Reported measurements

formula & method & formation enthalpy [kcal/mol] \\
\hline
BaNH (298 K) & experiment & -53.8 \\
TaCl4 (298 K) & experiment & -167.7 \\
Cu2O (298 K) & experiment & -43 \\
ScH2 (from dissociation pressures) & experiment & -48 \\
SnO2 (291 K) & experiment & -138.1 \\
CrCl3(H2O)6 & experiment & -581.2 \\
V3Si (298 K) & experiment & -36 \\
LiH & experiment & -21.59 \\
Ca2Al2SiO7 (gehlenite, 298 K) & experiment & -953 \\
MnBr2 (CdI2 type, 298 K) & experiment & -92 \\
Ni5P2 (298 K) & experiment & -93.5 \\
Mn(NH3)Br2 (298.15 K) & experiment & -124.1 \\
SO3 (298 K) & experiment & -110.1 \\
NiSi (listed as formation energy, 298 K) & experiment & -20.5 \\
Fe2B (298 K) & experiment & -17 \\
MnI2 (298 K) & experiment & -72 \\
CaC2 (tetragonal) & experiment & -14.1 \\
AlOOH (boehmite) & experiment & -236.2 \\
MoO2 (298 K) & experiment & -139.5 \\
LiOH & experiment & -116.1 \\
B2O3 (α, hexagonal, 298 K) & experiment & -302 \\
Eu3O4 (298 K) & experiment & -543 \\
CaCl2 (291 K) & experiment & -190.6 \\
Ga2O3 (298 K) & experiment & -261 \\